Reported measurements

By experiment, one obtains for TiSi a unit cell of c = 5 Å.
Measurements on NOBF4 (orthorhombic) yield a unit cell of a = 6.98 Å, b = 8.91 Å, c = 5.68 Å.
By experiment, one obtains for GaTe (GaTe type, monoclinic) a unit cell of a = 17.4 Å.
Measurements on Cu2Ba3Sn3Se10 (monoclinic) yield a unit cell of a = 6.62 Å, b = 13.6 Å, c = 23.1 Å.